Reported measurements

[experimental] C (polycrystal, graphite, pyrolytic graphite, highly oriented, processed below 2500 C, in the basal plane): Young's modulus = 30.3 GPa